Researchers measured HoMnO3 (hexagonal) and found that its unit cell is a = 6.142 Å, c = 11.42 Å.